When Ba2Fe(CN)6(H2O)6 is measured, the density is 2.67 g/cm³.